Laboratory data

compound, source, heat of fusion [kJ/mol]
PbI2, experimental, 23.4
Al (enthalpy term of linear free energy of melting), experimental, 10.79
Na2CO3 (hexagonal), experimental, 29.71
Ca3(PO4)2, experimental, 167.36
PrBr3, experimental, 47.28
Na2MoO4, experimental, 15.06
KPO3, experimental, 18.4
FeF2, experimental, 52
Cu, experimental, 13.31
(SO3)2, experimental, 25.48
TlI, experimental, 14.73
Ge, experimental, 34.75